Reported measurements

As measured, GaN (P63mc, wurtzite, direct gap, from absorption edge, linear term of quadratic fit, optical absorption, 300 K) is found to have a pressure slope of the gap of 47 meV/GPa.